Measured properties

As measured, CaSO4 (Cmcm, at 589 nm, anhydrite, least principal value, 781 K) is found to have a refractive index of 1.5674.
As measured, KNO3 (at 589 nm, nitre, least principal value) is found to have a refractive index of 1.333.
As measured, CsCr(SO4)2(H2O)12 (Pa-3, at 589 nm, alum) is found to have a refractive index of 1.481.
Fe4(PO4)3(OH)3(H2O)12 (at 589 nm, cacoxenite, greatest principal value) was studied experimentally, and its refractive index equals 1.646.